Experimental results

CsBSi5O12 (powder, CAS zeolite type, orthorhombic, along c) by measurement -> linear thermal expansion coefficient 20 10⁻⁶/K
Al23O27N5 (ceramic, cubic ALON, 303 to 473 K) by measurement -> linear thermal expansion coefficient 5.8 10⁻⁶/K